Reported measurements

By experiment, one obtains for Mg2Si a Vickers hardness of 460 kgf/mm². By experiment, one obtains for Au (soft state, 99.9% purity) a Vickers hardness of 20 kgf/mm². Measurements on Os (polycrystal, annealed) yield a Vickers hardness of 400 kgf/mm². Measurements on Gd (polycrystal, approximate, evaluated value, 298 K) yield a Vickers hardness of 55 kgf/mm². By experiment, one obtains for SiO2 (amorphous, vitreous silica) a Vickers hardness of 700 kgf/mm². Measurements on Ni0.75W0.25 (amorphous, film, as-electrodeposited) yield a Vickers hardness of 770 kgf/mm². Measurements on Ag (film, electrodeposited coating, typical value) yield a Vickers hardness of 60 kgf/mm². Measurements on ThO2 yield a Vickers hardness of 931 kgf/mm². By experiment, one obtains for SmB66 (polycrystal, 200 g load, annealed 2 h at 2273 K) a Vickers hardness of 3610 kgf/mm². By experiment, one obtains for ThO2 (Fm-3m, fluorite type) a Vickers hardness of 945 kgf/mm². Measurements on Tl2S (R-3, carlinite, 50 g load) yield a Vickers hardness of 24 kgf/mm². By experiment, one obtains for FeSi2 (43 g load, grains in multiphase alloy) a Vickers hardness of 800 kgf/mm². By experiment, one obtains for ZrSiO4 (673 K) a Vickers hardness of 400 kgf/mm². By experiment, one obtains for Mg (polycrystal, commercially pure, as cast, 0.25 kgf load) a Vickers hardness of 37 kgf/mm². By experiment, one obtains for Al2O3 (corundum) a Vickers hardness of 2060 kgf/mm². Measurements on PuAl2 (Fd-3m, Cu2Mg type) yield a Vickers hardness of 550 kgf/mm².